[measured] PrCu2Ge2: Néel temperature = 16 K
[measured] Fe0.807Mg0.193Cl2: Néel temperature = 17.6 K
[measured] TbNiAl (P-62m, ZrNiAl type): Néel temperature = 47 K
[measured] MnTe (P63/mmc, NiAs (B8_1) type, abrupt slope change; susceptibility maximum near 325 K): Néel temperature = 310 K
[measured] TbMn2O5 (Tb sublattice ordering): Néel temperature = 10 K
[measured] ZnFe2O4 (spinel): Néel temperature = 13 K
[measured] CeIn3 (Pm-3m, AuCu3 type): Néel temperature = 10.1 K
[measured] MnAu2 (I4/mmm, CaC2 type, helical spin structure): Néel temperature = 370 K
[measured] FeOOH (α, natural sample): Néel temperature = 393.3 K
[measured] Ca3MnN3: Néel temperature = 85 K
[measured] UCr2Si2 (I4/mmm, ThCr2Si2 type): Néel temperature = 27 K
[measured] Ni0.985S (approximate): Néel temperature = 152 K
[measured] MnGa2O4: Néel temperature = 33 K
[measured] UAgCu4: Néel temperature = 16 K
[measured] UPt3 (onset of tiny-moment order): Néel temperature = 5 K
[measured] K2MnF5(H2O) (three-dimensional ordering of chains): Néel temperature = 17.6 K